How wide is the bandgap in CuLa₃GeSe₇? It's approximately 2.0 eV. Take the bandgap of CuLa₃GeS₇ to be about 2.57 eV.